- SiC (F-43m, zinc-blende (B3), to rocksalt (B1), on compression, kinetically hindered, 1750 K): transition pressure (experimental) 62 GPa
- PbSe (Fm-3m, NaCl type, to CsCl type (coordination 6 to 8)): transition pressure (experimental) 16 GPa
- NiF2 (P42/mnm, rutile, to orthorhombic CaCl2 structure (Pnnm), continuous, hydrostatic): transition pressure (experimental) 1.8 GPa
- PbSe (cubic, to orthorhombic structure): transition pressure (experimental) 4 GPa
- Ga (Ga-II (oC104), to Ga-V (hR18); upper stability limit of Ga-II, 298 K): transition pressure (experimental) 10 GPa
- Fe0.732V0.268 (powder, α (bcc), to ε (hcp), onset on loading, corrected for pressure gradient): transition pressure (experimental) 51 GPa
- LiIn (Fd-3m, NaTl type, to beta-brass (B2) type structure): transition pressure (experimental) 11 GPa
- Lu (volume-collapse transition to low-symmetry high-pressure structure): transition pressure (experimental) 90 GPa
- SiO2 (Pnnm, CaCl2 type, to α-PbO2-type structure, approximate): transition pressure (experimental) 100 GPa
- Hf (ω, to bcc, on compression, 298 K): transition pressure (experimental) 71 GPa
- ZrW2O8 (α (cubic), to γ orthorhombic, onset on loading): transition pressure (experimental) 0.2 GPa
- Na (cI16, to oP8 (MnP type), 298 K): transition pressure (experimental) 118 GPa
- GaN (P63mc, wurtzite, to NaCl structure, on pressure increase, approximate, 298 K): transition pressure (experimental) 50 GPa
- HgAl2Se4 (I-4, defect chalcopyrite, to disordered NaCl type, on compression): transition pressure (experimental) 13 GPa
- KI (Fm-3m, NaCl type, to CsCl type (coordination 6 to 8)): transition pressure (experimental) 1.8 GPa
- Mn (cI58 (alpha-Mn type), to cI2 (bcc, W type)): transition pressure (experimental) 165 GPa